By experiment, one obtains for CoAsS (at 470 nm, cobaltite) a reflectance of 47 %. Measurements on Cu3AsS4 (I-42m, at 580 nm, tetragonal, R2 of anisotropic section) yield a reflectance of 28.7 %. Measurements on V (at 563.6 nm) yield a reflectance of 51 %. Measurements on CuBiS2 (at 470 nm, emplectite, upper value of bireflectant pair, read from dispersion curve) yield a reflectance of 39.6 %.